According to lab measurements, Fe2(SeO3)3(H2O)6 (P21/c, mandarinoite, measured specific gravity) has a density of 2.93 g/cm³.

In the laboratory, FeCO3 (siderite, mineral, from specific gravity) shows a density of 3.9 g/cm³.

According to lab measurements, CdF2 (given as specific gravity, 293 K) has a density of 6.382 g/cm³.

In the laboratory, Os (P63/mmc, calculated from X-ray cell) shows a density of 22.59 g/cm³.

According to lab measurements, Sn (293 K) has a density of 7.2994 g/cm³.

In the laboratory, I2 (specific gravity 60/60 F, 289 K) shows a density of 4.93 g/cm³.

According to lab measurements, Na2SO4 (III, 298 K) has a density of 2.697 g/cm³.

According to lab measurements, Au (cold rolled, 293 K) has a density of 19.296 g/cm³.

According to lab measurements, Mg2B2O5 (whisker) has a density of 2.91 g/cm³.

According to lab measurements, Gd(NO3)3(H2O)5 (298 K) has a density of 2.41 g/cm³.

According to lab measurements, IrBr3 (CrCl3 type) has a density of 6.45 g/cm³.

In the laboratory, MgCO3 (magnesite, approximate, natural mineral) shows a density of 3.05 g/cm³.

According to lab measurements, Ca3Fe2(SiO4)3 (garnet) has a density of 3.75 g/cm³.

According to lab measurements, Pb3SeO5 (orthorhombic, X-ray density) has a density of 7.98 g/cm³.

In the laboratory, Mn2Mo3O8 (P63mc) shows a density of 5.75 g/cm³.

In the laboratory, Tl2SiSe3 (X-ray density) shows a density of 6.49 g/cm³.

According to lab measurements, (PbSO4)2H10Ca7Si6O24 (roeblingite) has a density of 3.43 g/cm³.

In the laboratory, GaSbO4 (tetragonal) shows a density of 6.57 g/cm³.

In the laboratory, Zn5(CO3)2(OH)6 (C2/m, hydrozincite, calculated from X-ray cell) shows a density of 3.97 g/cm³.

According to lab measurements, NaAlCO3(OH)2 (dawsonite) has a density of 2.42 g/cm³.

In the laboratory, Zn (P63/mmc, hcp) shows a density of 7 g/cm³.

According to lab measurements, K1.46Sn3.09Bi7.45Se15 (monoclinic, calculated from X-ray cell) has a density of 6.665 g/cm³.

In the laboratory, Al2O3 (R-3c, α (corundum), from lattice parameters) shows a density of 3.99 g/cm³.

In the laboratory, CoBr2 (P-3m1, C6) shows a density of 4.849 g/cm³.